Sm6Co2Ga (Ho6Co2Ga type) was studied experimentally, and its unit cell equals a = 9.42 Å, b = 9.636 Å, c = 10.031 Å.
SrSeO3 (monoclinic) was studied experimentally, and its unit cell equals a = 6.57 Å, b = 5.475 Å, c = 4.455 Å.
NbBr5 (powder, orthorhombic) was studied experimentally, and its unit cell equals b = 12.92 Å.
As measured, LaMn0.7Fe0.3O3 (perovskite, Pbnm) is found to have a unit cell of a = 5.54 Å, b = 5.514 Å, c = 7.808 Å.